Ag0.992Sn0.008 (for Ag, 893 to 1073 K) | experimental | activation energy of diffusion 40.2 kcal/mol
Ni (for C, 873 to 1173 K) | experimental | activation energy of diffusion 33 kcal/mol
Ti (polycrystal, β, second of two listed Arrhenius terms, for Mo, 1173 to 1873 K) | experimental | activation energy of diffusion 73 kcal/mol
Fe0.8142Ni0.1858 (polycrystal, γ, for Ni) | experimental | activation energy of diffusion 65.41 kcal/mol
Fe0.736Ni0.244Ti0.02 (for Fe, 1273 to 1473 K) | experimental | activation energy of diffusion 92.6 kcal/mol
Ge (for Zn) | experimental | activation energy of diffusion 64.4 kcal/mol
Ag0.9948Pb0.0052 (polycrystal, for Pb, 973 to 1073 K) | experimental | activation energy of diffusion 38.7 kcal/mol
Ag (for Ag, 773 to 1148 K) | experimental | activation energy of diffusion 45.95 kcal/mol
Fe3O4 (for Fe, 1072 to 1260 K) | experimental | activation energy of diffusion 55 kcal/mol
ThO2 (Fm-3m, fluorite, high-energy (normal diffusion) stage, Kr-85m introduced by neutron irradiation or Tesla discharge, for Kr) | experimental | activation energy of diffusion 103 kcal/mol
Mg1.86Fe0.14SiO4 (olivine, for Ni, along c, 1422 to 1507 K) | experimental | activation energy of diffusion 46 kcal/mol
Cr (polycrystal, for Fe, 1253 to 1693 K) | experimental | activation energy of diffusion 79.3 kcal/mol